formula	defect level above the valence band (lab-measured) [meV]
GaAs (zinc blende, acceptor, hole binding energy, for Zn)	30.6
SiC (P63mc, 6H, acceptor, k1 or k2 site (Si site), for Al)	248.5
Si (acceptor, for Al)	68.9
InSb (acceptor, charge state unknown, for Cr, 14 to 140 K)	70
GaP (acceptor, Ga site, low concentration, for Mg)	60
GaN (acceptor, Mg-implanted HVPE layer, for Mg, 50 K)	224
CuInSe2 (acceptor, for Cu vacancy)	60
GaN (film, 3.9e+17 carriers per cm³, acceptor, thermal ionization energy, heavily Mg-doped MBE layer, for Mg)	215
GaAs (acceptor, As site, low concentration, for Sn)	167
Si (acceptor, approximate value, for Ga)	72
GaN (P63mc, film, wurtzite, acceptor, Mg on Ga site, approximate, for Mg, 298 K)	200
C (Fd-3m, diamond, acceptor, thermal ionization energy, natural type IIb, for B)	368
CuInS2 (film, acceptor, for Cu vacancy)	75
Ga0.47In0.53As (film, acceptor, for Fe)	150
C (diamond, acceptor, low doping density, for B)	370
Ge (high-purity Ge grown in H atmosphere, upper level, for divacancy-hydrogen complex)	200
ZnO (acceptor, N-implanted, from donor-acceptor-pair line, for N)	177
SiC (F-43m, 3C, acceptor, approximate, from N-Al pair spectra, for Al)	270
Ge (Li doped, gamma-irradiated at 280 K, for divacancy-lithium complex)	100
GaP (acceptor on Ga site, low concentration, for Be)	57
Ge (acceptor, ionization energy, for B)	10.47
Ge (neutral double acceptor, for Mg)	35.85
CuGaSe2 (acceptor, Se-annealed crystal, for Cu vacancy)	60
CdTe (acceptor, A center, for Cd vacancy-Br_Te complex)	119
ZnSe (acceptor, deeper of two levels, for P)	500
CdTe (acceptor, substitutional, for Na)	58.8
SiC (P63mc, 6H, acceptor, for Al)	280
ZnSe (acceptor, approximate, low temperature, for N, 10 K)	110
GaAs (acceptor, As site, low temperature, for Ge)	40.4
GaAs (acceptor, neutral, Ga site, low temperature, for Be)	27.88
GaP (acceptor on Ga site, low concentration, for Mg)	60
CdTe (acceptor, Te site; other studies report a shallower level, for As)	92